Experiment gives Mg (hex) a density of 1.74 g/cm³.

Experiments find that RbF (Fm-3m, polycrystal, rock salt) has a density of 3.843 g/cm³.

Experiment gives TaBe12 (body-centered tetragonal) a density of 4.18 g/cm³.

Experiments find that AgCl (273 K) has a density of 5.505 g/cm³.

Experiments find that Nd2S3 (I-43d, γ, Th3P4-defect structure) has a density of 5.5 g/cm³.

Experiment gives (NH4)2Cr2O7 (monoclinic, 298 K) a density of 2.155 g/cm³.

Experiments find that BaY2Se4 (Pnma, CaFe2O4 type) has a density of 5.23 g/cm³.

Experiment gives MgO (periclase, synthetic) a density of 3.59 g/cm³.

Experiments find that Sr14GaAs11 (calculated from X-ray cell, 130 K) has a density of 4.676 g/cm³.

Experiments find that SiO2 (coesite) has a density of 2.93 g/cm³.

Experiment gives NaBePO4 (beryllonite, theoretical, from unit cell) a density of 2.831 g/cm³.

Experiment gives FePtCl6(H2O)6 (given as specific gravity) a density of 2.714 g/cm³.